Measured properties

TmFe10Cr2 (I4/mmm, ThMn12 type) | experimental | Curie temperature 465 K
NdFe12B6 | experimental | Curie temperature 230 K
Ni0.60Zn0.375Co0.04Fe1.985O4.0015 (ceramic) | experimental | Curie temperature 635 K
Mn4N | experimental | Curie temperature 738 K
Y3Fe5O12 (garnet) | experimental | Curie temperature 523 K
BaNi2Ga5Fe11O27 (P63/mmc, W-type) | experimental | Curie temperature 518 K
Gd0.50Cr0.50 (amorphous) | experimental | Curie temperature 75 K
ErTiO3 (Pnma) | experimental | Curie temperature 41 K
Fe2VO4 (Fd-3m, spinel) | experimental | Curie temperature 440 K
GdN (fcc) | experimental | Curie temperature 60 K
YNi2.9 | experimental | Curie temperature 32 K
PbFe2O4 (sample a) | experimental | Curie temperature 708 K